Values from experiment

PbS (exactly stoichiometric composition, incongruent) was studied experimentally, and its melting point equals 1360 K.
ZnGeAs2 was studied experimentally, and its melting point equals 1148 K.
As measured, W2B5 (hexagonal, congruent) is found to have a melting point of 2638 K.
Ga2Te3 (α) was studied experimentally, and its melting point equals 1063 K.
InI (Cmcm, orthorhombic) was studied experimentally, and its melting point equals 637 K.
TiB2 was studied experimentally, and its melting point equals 3470 K.
Ti(TeOF5)4 was studied experimentally, and its melting point equals 358 K.
As measured, Ga (ITS-90 melting point at 1 atm) is found to have a melting point of 302.91 K.